Band gap
- Bi2InTaO7: 2.81 eV
- AgInGeSe4: 1.58 eV